compound, source, standard entropy [cal/(mol K)]
Ba(N3)2(H2O) (298 K), measured, 45
BaB6 (298 K), measured, 24.52
"Sb4O6 (I, orthorhombic, 298 K)", measured, 58.8
WC (298 K), measured, 7.74
CoCl2(H2O)6 (298.15 K), measured, 82
"PtS (PdO type, 298 K)", measured, 13.16
"SiO2 (cristobalite, 298 K)", measured, 10.372
"Cu2O (cuprite, 298 K)", measured, 22.3
"SnS (herzenbergite, 298.15 K)", measured, 18.36
MgSiO3 (298 K), measured, 15.4
"MgCl2 (R-3m, chloromagnesite, 298.15 K)", measured, 21.42
BaSiF6 (298 K), measured, 39